compound, source, band gap [eV]
B2S3, measured, 3.7
"In0.97Cd0.03Sb0.97Te0.03 (InSb-based solid solution, 3 mol% CdTe, minimum versus composition)", measured, 0.17
"AgCl (Fm-3m, rock-salt, indirect, 300 K)", measured, 3.2
"CdSe (E perpendicular to c, photoconductivity, 298 K)", measured, 1.71
InSb, measured, 0.24
NdTe2, measured, 0.48
"AgInS2 (I-42d, chalcopyrite, low-temperature form, 298 K)", measured, 1.9
"PtSb2 (Pa-3, pyrite, indirect, optical absorption)", measured, 0.1